compound & method & Poisson's ratio \\
\hline
Ta (Im-3m, bcc, 298 K) & experiment & 0.34 \\
Mg2SiO4 (isotropic aggregate average, 1700 K) & experiment & 0.254 \\